{"formula": "BaCl2 (anhydrous)", "source": "lab-measured", "static permittivity": 11}
{"formula": "PbMoO4 (along a, 297.5 K)", "source": "lab-measured", "static permittivity": 34}
{"formula": "BaTiO3 (along polar axis, 300 K)", "source": "lab-measured", "static permittivity": 150}
{"formula": "BeO (ceramic, at 25 GHz, 99.5% BeO ceramic, 773 K)", "source": "lab-measured", "static permittivity": 6.5}
{"formula": "SbCl3 (at 3.6e8 Hz)", "source": "lab-measured", "static permittivity": 5.4}
{"formula": "LiTaO3 (film)", "source": "lab-measured", "static permittivity": 32}
{"formula": "La5AlTi3O15 (ceramic, at microwave frequencies)", "source": "lab-measured", "static permittivity": 33}
{"formula": "PbZr0.52Ti0.48O3 (film, polycrystalline sputtered film, nominal target composition, 298 K)", "source": "lab-measured", "static permittivity": 751}
{"formula": "PbBi2Nb2O9 (ceramic, orthorhombic, approximate, 298 K)", "source": "lab-measured", "static permittivity": 170}
{"formula": "CdTe (5.5e+13 carriers per cm³, cubic, 1 to 10^5 Hz)", "source": "lab-measured", "static permittivity": 11}
{"formula": "Dy2O3", "source": "lab-measured", "static permittivity": 14}
{"formula": "Ag3AsS3 (R3c, proustite, eps33, unclamped, at 20 MHz, along c)", "source": "lab-measured", "static permittivity": 20}
{"formula": "BaWO4 (ceramic, microwave frequency, sintered)", "source": "lab-measured", "static permittivity": 8.2}
{"formula": "Ba0.9925(Mg0.33Ta0.67)O3 (ceramic, at 5.7 GHz)", "source": "lab-measured", "static permittivity": 25}
{"formula": "BaTiO3 (along c, 298 K)", "source": "lab-measured", "static permittivity": 168}
{"formula": "CuBr (at 3 MHz, 293 K)", "source": "lab-measured", "static permittivity": 8}
{"formula": "K0.882Na0.118NbO3 (orthorhombic, at 10 kHz, pseudocubic direction, along [001], 298 K)", "source": "lab-measured", "static permittivity": 169}
{"formula": "SiO2 (quartz)", "source": "lab-measured", "static permittivity": 4.3}
{"formula": "BN (pyrolytic, microwave, one of two anisotropic values)", "source": "lab-measured", "static permittivity": 3.4}
{"formula": "KH2AsO4 (constant strain (clamped), along c)", "source": "lab-measured", "static permittivity": 19}
{"formula": "Dy2O3 (film, reactively sputtered)", "source": "lab-measured", "static permittivity": 10}
{"formula": "Mg2SiO4 (forsterite)", "source": "lab-measured", "static permittivity": 6.5}
{"formula": "KTiOAsO4 (orthorhombic, unclamped, along x)", "source": "lab-measured", "static permittivity": 12}
{"formula": "InSb", "source": "lab-measured", "static permittivity": 18}